Laboratory data

[experimental] SiO2 (cristobalite, 298 K): formation enthalpy = -906 kJ/mol
[experimental] K2TaCl6 (298 K): formation enthalpy = -1650 kJ/mol
[experimental] Tl(OH)3: formation enthalpy = -653 kJ/mol
[experimental] CoF2 (tetragonal, 298 K): formation enthalpy = -672 kJ/mol
[experimental] KCl (Fm-3m, sylvite, 298 K): formation enthalpy = -436 kJ/mol
[experimental] Lu2(SeO3)3(H2O)8 (amorphous, amorphous precipitate, 298 K): formation enthalpy = -5180 kJ/mol
[experimental] GaS (P63/mmc): formation enthalpy = -196 kJ/mol
[experimental] CaHPO4 (298 K): formation enthalpy = -1820 kJ/mol
[experimental] XeF6 (solid, 298.15 K): formation enthalpy = -338 kJ/mol
[experimental] P (red phosphorus, relative to white (yellow) phosphorus, 298 K): formation enthalpy = -18 kJ/mol
[experimental] RbClO3 (298 K): formation enthalpy = -392 kJ/mol
[experimental] HfSi: formation enthalpy = -142 kJ/mol
[experimental] Ag2O: formation enthalpy = -28 kJ/mol
[experimental] Cr2O3 (298 K): formation enthalpy = -1120 kJ/mol
[experimental] ZrO2 (298 K): formation enthalpy = -1100 kJ/mol
[experimental] CaO2 (298 K): formation enthalpy = -661 kJ/mol
[experimental] Fe18Si12O40(OH)10 (deerite, 298 K): formation enthalpy = -18400 kJ/mol
[experimental] Gd2O3: formation enthalpy = -1820 kJ/mol
[experimental] SiO2 (α cristobalite, 298 K): formation enthalpy = -908 kJ/mol
[experimental] NiBr2 (298 K): formation enthalpy = -226 kJ/mol
[experimental] Mg5Al2Si3O10(OH)8 (ordered clinochlore, 298 K): formation enthalpy = -8930 kJ/mol
[experimental] Al0.45Cu0.55 (ζ, 298 K): formation enthalpy = -21 kJ/mol
[experimental] P (red, relative to white P, 298 K): formation enthalpy = -18 kJ/mol
[experimental] KAlSi2O6 (leucite, 298 K): formation enthalpy = -2930 kJ/mol